Table 1. Band gap of some solids
Material	$E_g$ (eV)
CuGaSe0.75Te1.25	1.44
Cu₂Sn₃S₇	0.93